{"formula": "Zn (99.995% purity)", "source": "measured", "heat of fusion [kJ/mol]": 7.35}
{"formula": "CaSiO3 (P-1, α (cyclowollastonite))", "source": "measured", "heat of fusion [kJ/mol]": 56.07}
{"formula": "Fe", "source": "measured", "heat of fusion [kJ/mol]": 15.1}
{"formula": "Ge (Fd-3m, diamond cubic)", "source": "measured", "heat of fusion [kJ/mol]": 34.75}
{"formula": "Na5Pb2", "source": "measured", "heat of fusion [kJ/mol]": 49.8}
{"formula": "TiBr4", "source": "measured", "heat of fusion [kJ/mol]": 13.4}
{"formula": "SO3 (γ (S3O9))", "source": "measured", "heat of fusion [kJ/mol]": 9.5}
{"formula": "MgCl2(H2O)6 (monoclinic)", "source": "measured", "heat of fusion [kJ/mol]": 34.31}
{"formula": "Sb", "source": "measured", "heat of fusion [kJ/mol]": 19.5}
{"formula": "GeH4", "source": "measured", "heat of fusion [kJ/mol]": 0.84}
{"formula": "NO (monoclinic)", "source": "measured", "heat of fusion [kJ/mol]": 2.3}
{"formula": "Ni3Sn2", "source": "measured", "heat of fusion [kJ/mol]": 120}
{"formula": "Pb (fcc)", "source": "measured", "heat of fusion [kJ/mol]": 4.77}
{"formula": "P4O10 (hexagonal, under own vapour pressure, 3690 mm Hg)", "source": "measured", "heat of fusion [kJ/mol]": 20.9}
{"formula": "Li (Im-3m, bcc)", "source": "measured", "heat of fusion [kJ/mol]": 2.89}
{"formula": "Sn", "source": "measured", "heat of fusion [kJ/mol]": 7.17}